Laboratory data

composition	magnetic anisotropy constant (experimental) [MJ/m³]
Co0.65Ni0.35 (293 K)	-0.0258
CoFe2O4 (Fd-3m, cubic ferrite, 298 K)	0.27
Mn0.92Co0.09Fe1.99O4 (200 K)	0.04075
YCo5 (hexagonal, uniaxial Ku, from extrapolated anisotropy field)	5.5
Co (298 K)	0.53
Co (P63/mmc, hcp, magnitude of K1, hard axis perpendicular to c)	0.45
Ni3Fe (slowly cooled, ordered)	-0.0025
CrI3 (P3112, K1, 1.5 K)	0.31
Fe0.15Co0.25Ni0.60 (Fm-3m, fcc, K1; alloy percentages not stated as at.% or wt.%, 295 K)	-0.00264
Fe (bcc, K1, cubic, 0 K)	0.052
Li0.55Fe2.45O4 (disordered, 77 K)	-0.0162
Co0.7Zn0.3Fe2O4 (293 K)	0.0236
Ba2Mg2Fe12O22 (Y-type hexaferrite)	-0.054
Ni (fcc, K1, 4.2 K)	-0.1263
Li0.5Fe2.5O4 (spinel, 298 K)	-0.008
Mn0.57Ni0.20Fe2.20O4 (295 K)	-0.0028